Measured properties

composition	Young's modulus (lab-measured) [GPa]
Al2O3 (amorphous, film, barrier-type anodic film, 490 nm thick, on Al)	122
Cu (commercially pure)	124
TiFe0.125Co0.875Sb0.875Sn0.125 (polycrystal, half-Heusler, hot-pressed)	191.8
Cu0.903Zn0.097 (Fm-3m, α (fcc))	117.19
Cu (polycrystal, wire, no electric current)	122.38
Al2O3 (ceramic, approximate value)	370
Au (polycrystal, drawn rod)	76.3
BeO (hexagonal, 99.5% dense, 1473 K)	331
Rb	2.7
SiO2 (amorphous, fused silica glass)	72.4
Si3N4 (ceramic, hot pressed with MgO additive, contains glass phase)	317
TiN (cubic)	370
Sn (I41/amd, polycrystal, β)	45.6
Fe (bcc, 298 K)	212
Be (polycrystal, commercial QVM grade)	305
Cu (polycrystal, commercially pure C11000, 294 K)	110
MgF2 (Irtran 1, 298 K)	114
Rh (298 K)	372.65
Te	41.16
Al (298 K)	68.5
GaSb (F-43m, zincblende, on (111) plane, along in (111) plane)	89.1
Al2O3 (α)	380
WC (ceramic, in tension)	724
B6O (ceramic, with <1% B2O3, extrapolated to zero porosity, 298 K)	459
Mo (polycrystal, >99% pure, annealed, 298 K)	324
SiC (ceramic, pressureless sintered, 3.12 g/cm3, 293 K)	410
Cu (Fm-3m, fcc)	127.2
SnO2 (ceramic, typical, dense ceramic)	230
Ca3TaGa3Si2O14 (langasite type, along c, 290 K)	196.4
Si3N4 (whisker, along its axis)	300
VC (cubic)	422
Fe (Im-3m, alpha, bcc)	197